formula & method & Curie temperature [K] \\
\hline
TmMn2 (P63/mmc, hexagonal Laves C14) & experiment & 12 \\
Y3Fe4.5Cr0.5O12 (Ia-3d, polycrystal, garnet) & experiment & 505 \\
RbFeF3 (first-order transition from tetragonal antiferromagnetic to orthorhombic ferromagnetic phase) & experiment & 87 \\
LaFe10.96Co0.97Si1.07 (approximate) & experiment & 289 \\
YFe10.2V1.8 (I4/mmm, ThMn12 type) & experiment & 556 \\
Fe3O4 (cubic) & experiment & 858 \\
Au0.78Fe0.22 (inhomogeneous ferromagnet, random alloy) & experiment & 218 \\
MnTa3S6 & experiment & 70 \\
MnBi (P63/mmc, NiAs type, magnetism disappears abruptly on heating) & experiment & 630 \\
FeRh (approximate; ferromagnetic phase above first-order transition near 320 K) & experiment & 670 \\
PrFe4B4 (R1+eFe4B4 tetragonal (eta phase), approximate formula, slight rare-earth excess) & experiment & 7.5 \\
Co2MnGe (Heusler) & experiment & 905 \\
YFe10Si2 (I4/mmm, ThMn12 type, nominal composition) & experiment & 597 \\
(MnNiSi)0.7(Fe2Ge)0.3 & experiment & 417 \\
Ba3Co2Fe24O41 (P63/mmc, Z-type hexaferrite) & experiment & 683 \\
SnCo2O4 (Fd-3m, polycrystal, inverse spinel, from Néel fit to susceptibility) & experiment & 44 \\